{"formula": "SrTiO3 (powder, in multiphase annealed sample)", "source": "measured", "unit cell": "a = 3.905 Å"}
{"formula": "Mg2Si (300 K)", "source": "measured", "unit cell": "a = 6.338 Å"}
{"formula": "Mg2Sn (Fm-3m, β, fcc)", "source": "measured", "unit cell": "a = 6.8 Å"}
{"formula": "LiMoO2AsO4 (powder, non-standard setting Pn2_1a)", "source": "measured", "unit cell": "a = 9.379 Å, b = 8.911 Å, c = 4.904 Å"}
{"formula": "Ba(Mn0.33Ta0.67)O3 (hexagonal ordered perovskite, Ba(Sr0.33Ta0.67)O3 structure)", "source": "measured", "unit cell": "a = 5.819 Å, c = 7.127 Å"}
{"formula": "Ag3AsS3 (proustite)", "source": "measured", "unit cell": "a = 10.76 Å, c = 8.66 Å"}
{"formula": "Co3(VO4)2", "source": "measured", "unit cell": "a = 6.03 Å, b = 11.5 Å, c = 8.3 Å"}
{"formula": "Pd", "source": "measured", "unit cell": "a = 3.891 Å"}
{"formula": "KNaS (anti-PbCl2)", "source": "measured", "unit cell": "a = 7.815 Å, b = 4.597 Å, c = 8.329 Å"}
{"formula": "LiTa3O8 (M (intermediate-temperature))", "source": "measured", "unit cell": "a = 9.42 Å, b = 11.536 Å, c = 5.055 Å"}
{"formula": "C (carbyne II)", "source": "measured", "unit cell": "a = 8.24 Å, c = 7.68 Å"}
{"formula": "Am (P63/mmc, α, h.c.p.)", "source": "measured", "unit cell": "a = 3.468 Å, c = 11.24 Å"}
{"formula": "Sr3Ca0.7Eu0.3Nb2O9 (P63/mmc, powder, hexagonal perovskite)", "source": "measured", "unit cell": "a = 5.79 Å, c = 14.177 Å"}
{"formula": "VCl3 (hexagonal axes of rhombohedral cell)", "source": "measured", "unit cell": "a = 6.012 Å, c = 17.34 Å"}
{"formula": "Gd12Br17C6", "source": "measured", "unit cell": "a = 18.253 Å, b = 11.716 Å, c = 17.795 Å"}
{"formula": "NaCa2Zn2(VO4)3 (Ia-3d, garnet)", "source": "measured", "unit cell": "a = 12.439 Å"}
{"formula": "NbSe3Cl (monoclinic)", "source": "measured", "unit cell": "a = 11.79 Å, b = 18.847 Å, c = 7.196 Å"}
{"formula": "Ni2MnGa (Fm-3m, L2_1)", "source": "measured", "unit cell": "a = 5.822 Å"}
{"formula": "FeS2 (Pa-3, pyrite)", "source": "measured", "unit cell": "a = 5.43 Å"}
{"formula": "Zr2Si (tetragonal)", "source": "measured", "unit cell": "a = 6.612 Å"}
{"formula": "CrTm2S4 (orthorhombic, cell with halved c)", "source": "measured", "unit cell": "a = 12.44 Å, b = 12.44 Å"}
{"formula": "Na2UBr6 (P-3m1, powder)", "source": "measured", "unit cell": "a = 12.437 Å, c = 6.665 Å"}
{"formula": "CaTcO3 (orthorhombic)", "source": "measured", "unit cell": "a = 5.533 Å, b = 7.722 Å, c = 5.411 Å"}
{"formula": "Rb2PdF6 (powder, cubic)", "source": "measured", "unit cell": "a = 8.57 Å"}
{"formula": "HLaTa2O7 (powder, layered perovskite)", "source": "measured", "unit cell": "a = 3.883 Å, c = 10.924 Å"}
{"formula": "Nb2C (β, hexagonal)", "source": "measured", "unit cell": "c = 4.958 Å"}
{"formula": "LuI3 (hexagonal)", "source": "measured", "unit cell": "a = 7.395 Å, c = 20.71 Å"}
{"formula": "Zn0.5Fe1.5SnS4 (ceramic, cubic)", "source": "measured", "unit cell": "a = 10.34 Å"}
{"formula": "GdCo5 (P6/mmm, polycrystal, CaCu5 type)", "source": "measured", "unit cell": "a = 4.974 Å, c = 3.974 Å"}
{"formula": "PbCu(OH)2(SO4) (linarite)", "source": "measured", "unit cell": "a = 9.701 Å, b = 5.65 Å, c = 4.69 Å"}
{"formula": "Er2S3 (Sb2S3 type)", "source": "measured", "unit cell": "a = 10.526 Å, b = 3.824 Å, c = 10.374 Å"}
{"formula": "Y12Fe32O2 (Im-3m, powder, β-compound, bcc, multiphase sample)", "source": "measured", "unit cell": "a = 8.883 Å"}